Values from experiment

V (3s, for V) | measured | core-level binding energy 64 eV